Laboratory data

## KZr2(PO4)3 (mean linear coefficient, 73 to 1773 K)
Experimental results
linear thermal expansion coefficient: -0.29 10⁻⁶/K

## PbS (film, nanostructured film, approximate, on repeated heating, 293 to 393 K)
Experimental results
linear thermal expansion coefficient: 28 10⁻⁶/K

## SiC (ceramic, β cubic, CVD material)
Experimental results
linear thermal expansion coefficient: 5.5 10⁻⁶/K

## ThC0.76 (ordered, ordered, at order-disorder transition, 1020 K)
Experimental results
linear thermal expansion coefficient: 5.8 10⁻⁶/K

## Zn (298 K)
Experimental results
linear thermal expansion coefficient: 26.46 10⁻⁶/K

## TiC
Experimental results
linear thermal expansion coefficient: 8.2 10⁻⁶/K

## MoS2 (P63/mmc, molybdenite, in the basal plane, 300 to 1000 K)
Experimental results
linear thermal expansion coefficient: 1.9 10⁻⁶/K

## La0.8Sr0.2Ga0.8Mg0.2O3 (ceramic, perovskite, oxygen-deficient, O3-delta, 300 to 1473 K)
Experimental results
linear thermal expansion coefficient: 12.4 10⁻⁶/K

## RbBr (Fm-3m, NaCl type)
Experimental results
linear thermal expansion coefficient: 38.9 10⁻⁶/K

## Al0.8Ga0.2PO4 (powder, low-cristobalite, along b)
Experimental results
linear thermal expansion coefficient: 20.3 10⁻⁶/K

## Mg (P63/mmc, hcp, along c, 288 to 308 K)
Experimental results
linear thermal expansion coefficient: 27.1 10⁻⁶/K

## Nb2SnC
Experimental results
linear thermal expansion coefficient: 7.8 10⁻⁶/K

## YVO4 (I41/amd, approximate literature average, along c)
Experimental results
linear thermal expansion coefficient: 10 10⁻⁶/K

## MgO (373 to 473 K)
Experimental results
linear thermal expansion coefficient: 12 10⁻⁶/K

## Al2O3 (ceramic, 99.5% pure alumina)
Experimental results
linear thermal expansion coefficient: 7.5 10⁻⁶/K

## U (α, 273 to 373 K)
Experimental results
linear thermal expansion coefficient: 15.34 10⁻⁶/K

## Al4.5Si1.5O9.75 (mullite, along a, 1273 to 1873 K)
Experimental results
linear thermal expansion coefficient: 6.8 10⁻⁶/K

## ThO2 (ceramic, 298 to 1773 K)
Experimental results
linear thermal expansion coefficient: 9.5 10⁻⁶/K

## UN (298 to 1273 K)
Experimental results
linear thermal expansion coefficient: 8.62 10⁻⁶/K

## Pb (100 K)
Experimental results
linear thermal expansion coefficient: 25.6 10⁻⁶/K

## SiC (ceramic, hot-pressed, porosity below 1%)
Experimental results
linear thermal expansion coefficient: 4.8 10⁻⁶/K

## Er
Experimental results
linear thermal expansion coefficient: 12.3 10⁻⁶/K

## Pd (273 to 373 K)
Experimental results
linear thermal expansion coefficient: 11.8 10⁻⁶/K

## Al (polycrystal, cast, 99.7% Al, 293 to 573 K)
Experimental results
linear thermal expansion coefficient: 25.6 10⁻⁶/K

## ZrN (cubic, 298 to 1273 K)
Experimental results
linear thermal expansion coefficient: 6.5 10⁻⁶/K

## Fe2O3 (hematite, along c, 298 K)
Experimental results
linear thermal expansion coefficient: 9.3 10⁻⁶/K

## Hg (solid, along c, 150 K)
Experimental results
linear thermal expansion coefficient: 49 10⁻⁶/K

## SiC (6H, along c, 298 K)
Experimental results
linear thermal expansion coefficient: 2.9 10⁻⁶/K

## Li6PS5I (F-43m, powder, argyrodite)
Experimental results
linear thermal expansion coefficient: 25 10⁻⁶/K

## Cr (electrolytic Cr, annealed at 1000 C, 293 K)
Experimental results
linear thermal expansion coefficient: 6.95 10⁻⁶/K

## Cu (523 K)
Experimental results
linear thermal expansion coefficient: 19.5 10⁻⁶/K

## NaI (12 K)
Experimental results
linear thermal expansion coefficient: 1.33 10⁻⁶/K